composition & method & linear thermal expansion coefficient [10⁻⁶/K] \\
\hline
U (273 to 373 K) & experiment & 15.3 \\